When Ag2O3 (Au2O3 type) is measured, the unit cell is a = 12.869 Å, b = 10.49 Å, c = 3.664 Å.